Laboratory data

Measurements on MgO (Fm-3m, ceramic, periclase, technical ceramic, density 3.4 g/cm3) yield a Young's modulus of 250 GPa.
By experiment, one obtains for MgAl2O4 (ceramic, spinel, sintered, about 5% porosity) a Young's modulus of 238 GPa.
By experiment, one obtains for Ti (commercially pure, 673 K) a Young's modulus of 79.3 GPa.
Measurements on Pd (Fm-3m, fcc) yield a Young's modulus of 119 GPa.
Measurements on MoS2 (monolayer, suspended monolayer, in the basal plane) yield a Young's modulus of 270 GPa.
Measurements on NiAl (polycrystal, 298 K) yield a Young's modulus of 188 GPa.
Measurements on Si3N4 (ceramic, sintered, mean over range, 300 to 1260 K) yield a Young's modulus of 300 GPa.
By experiment, one obtains for Al2O3 (ceramic, 96% alumina) a Young's modulus of 314 GPa.